Reported measurements

When Ni3Fe (polycrystal, disordered fcc, atomically disordered) is measured, the saturation magnetostriction is 7 10⁻⁶.
When Ni (along [111], 298 K) is measured, the saturation magnetostriction is -25 10⁻⁶.
When Y3Fe5O12 (garnet, along [111], 77 K) is measured, the saturation magnetostriction is -5.3 10⁻⁶.
When Ni (measured parallel to field, saturation, 300 K) is measured, the saturation magnetostriction is -36 10⁻⁶.